- AgI (F-43m, zincblende, 300 K): linear thermal expansion coefficient (experimental) -2.5 10⁻⁶/K
- HfV2O7 (cubic, below the transition near 120 C): linear thermal expansion coefficient (experimental) 25 10⁻⁶/K